Experimental results

XeF6 (solid) by measurement -> density 3.6 g/cm³